compound & method & isomer shift [mm/s] \\
\hline
CsBr (relative to BaAl4, converted from 133Ba/CaF2 reference via CsCl, for Cs, 4.2 K) & experiment & -0.26 \\